Laboratory data

When ZnWO4 (at 589.3 nm, least principal value, 298 K) is measured, the refractive index is 2.1755.

When ZnO (at 589 nm, zincite, in the basal plane) is measured, the refractive index is 2.008.

Researchers measured Zn2Pb(AsO4)2(H2O)2 (at 589 nm, middle principal value) and found that its refractive index is 1.8.

When CdSe (at 1060 nm, in the basal plane) is measured, the refractive index is 2.537.

When Ca1.08Ce0.92Al0.72Fe2.17Mn0.07Ti0.14Si2.94O12(OH) (at 589 nm, epidote, natural, greatest principal value) is measured, the refractive index is 1.88.

Researchers measured Mg2B12O20(H2O)15 (at 589 nm, macallisterite, along c) and found that its refractive index is 1.459.

When GaAs (infrared) is measured, the refractive index is 3.27.

Researchers measured Mn3B7O13Cl (Pca21, at 589 nm, chambersite, least principal value) and found that its refractive index is 1.732.

Researchers measured KCaMgAl5Si13O36(H2O)15 (P-6m2, at 589 nm, offretite, in the basal plane) and found that its refractive index is 1.489.

Researchers measured CdSe (P63mc, at 10600 nm, wurtzite, along c) and found that its refractive index is 2.448.

Researchers measured BaTiO3 (at 633 nm, ferroelectric, along c) and found that its refractive index is 2.33.

When SiO2 (amorphous, at 10600 nm) is measured, the refractive index is 2.184.

Researchers measured Na0.30Ca0.70Al1.70Si2.30O8 (at 589 nm, bytownite (plagioclase), natural mineral, minor K and Fe, least principal value) and found that its refractive index is 1.565.

Researchers measured Ag3AsS3 (R3c, at 589 nm, proustite, along c) and found that its refractive index is 2.792.

When SmCl3(H2O)6 (at 589.3 nm, monoclinic, greatest principal value) is measured, the refractive index is 1.582.

Researchers measured MgSO4(H2O)7 (P212121, at 687 nm, epsomite, least principal value) and found that its refractive index is 1.4299.

Researchers measured (NH4)2Mn2(SO4)3 (at 589 nm) and found that its refractive index is 1.57.

When BaTiO3 (at 514 nm, tetragonal, in the basal plane) is measured, the refractive index is 2.488.

Researchers measured Ca5(PO4)3F (at 589 nm, fluorapatite, in the basal plane, 297 K) and found that its refractive index is 1.6345.

When ThSiO4 (I41/amd, at 589 nm, α, zircon type (thorite), grown from tungstate melt, in the basal plane) is measured, the refractive index is 1.827.

When PbO (at 671 nm, litharge, in the basal plane) is measured, the refractive index is 2.665.

When CuSO4(H2O)5 (at 589 nm, triclinic) is measured, the refractive index is 1.52.

Researchers measured LiNbO3 (approximate) and found that its refractive index is 2.25.

When TiO2 (P42/mnm, at 500 nm, rutile) is measured, the refractive index is 2.7.

When CeO2 (film, at 250 nm) is measured, the refractive index is 2.56.

When NaCl (Fm-3m, at 9429 nm, rock salt, relative to air, 291 K) is measured, the refractive index is 1.4983.

When MgF2 (at 3000 nm, Kodak Irtran 1) is measured, the refractive index is 1.364.

When CaCO3 (R-3c, calcite, visible light, along c) is measured, the refractive index is 1.49.

Researchers measured Ca2Fe3(AsO4)3O2(H2O)3 (at 589 nm, arseniosiderite, along c) and found that its refractive index is 1.792.

When Ge (at 405 nm, bulk sample) is measured, the refractive index is 4.25.

When KBr (at 546.1 nm) is measured, the refractive index is 1.5631.

When HfO2 (film, visible, wavelength not stated; laser-assisted deposition) is measured, the refractive index is 2.2.